Measured properties

## Cu2FeSiS4 (orthorhombic)
Experimental results
unit cell: a = 7.421 Å

## Nb2C (β, ε-Fe2N type, hexagonal, superstructure cell)
Experimental results
unit cell: a = 5.407 Å, c = 4.96 Å